Values from experiment

Q: What superconducting temperature has been measured for GdBaSrCu3O7 (ceramic, tetragonal, nominal oxygen content near 7, transition width 10 K)?
A: 72 K.

Q: What superconducting temperature has been measured for YBa2Cu4O8 (Cmmm, 124, maximum Tc)?
A: 81 K.